Reported measurements

Pb3CuO2(OH)2Cl2 (P21/m, chloroxiphite, calculated from measured cell) | experimental | density 7.07 g/cm³
SrCO3 (strontianite, specific gravity) | experimental | density 3.72 g/cm³
Na0.12Nd0.81Al21.81O34 (β-Al2O3) | experimental | density 3.426 g/cm³
SrSO4 (celestite, specific gravity, rounded) | experimental | density 4 g/cm³
CoS2 (Pa-3, cattierite, natural mineral, minor Ni and Fe) | experimental | density 4.82 g/cm³
Mg2SiO4 (spinel, 298 K) | experimental | density 3.56 g/cm³
Mg3Sb2 | experimental | density 3.99 g/cm³
Na (cubic, 298 K) | experimental | density 0.971 g/cm³
Pb (solid at melting point, 600 K) | experimental | density 11 g/cm³
Ag3Sb (Pmm2, dyscrasite, measured on natural mineral) | experimental | density 9.712 g/cm³
RbF (Fm-3m, NaCl structure) | experimental | density 3.8665 g/cm³
TlCl (Pm-3m, CsCl type, X-ray density, 298 K) | experimental | density 7.018 g/cm³
Ag2BaSnSe4 (orthorhombic) | experimental | density 5.941 g/cm³
Ta4AlC3 (β, 413 MAX phase) | experimental | density 13.2 g/cm³
K2S3O6 | experimental | density 2.308 g/cm³
B (β-rhombohedral, grown with PBr3, under 0.1 wt% P) | experimental | density 2.36 g/cm³
Cl2 (solid, solid at melting point) | experimental | density 2.038 g/cm³
Ca6Fe2(SO4)2.4(B(OH)4)1.2(OH)12(H2O)25 (P31c, sturmanite, calculated from X-ray cell) | experimental | density 1.855 g/cm³
KBi(WO4)2 | experimental | density 7.57 g/cm³
Cu2S (Aem2, chalcocite, III, orthorhombic, X-ray density, 298 K) | experimental | density 5.7924 g/cm³
UN (face-centred cubic) | experimental | density 14.32 g/cm³
U (bcc, 1078 K) | experimental | density 18.06 g/cm³
Zr4Al3 | experimental | density 5.372 g/cm³
AuI (293 K) | experimental | density 8.25 g/cm³
TiO2 (Pbca, brookite, listed as specific gravity) | experimental | density 4.1 g/cm³
CaWO4 (I41/a, scheelite) | experimental | density 6.01 g/cm³
CaAl2Si3O10(H2O)3 (scolecite, approximate, natural mineral) | experimental | density 2.3 g/cm³
TaS | experimental | density 9.2 g/cm³
NaMn(H2O)2(BP2O8)(H2O) (hexagonal, calculated from X-ray cell, 100 K) | experimental | density 2.57 g/cm³
HgS (black cubic) | experimental | density 7.7 g/cm³
MgO (77.4 K) | experimental | density 3.5995 g/cm³
Cu2GeTe3 (tetragonal) | experimental | density 5.95 g/cm³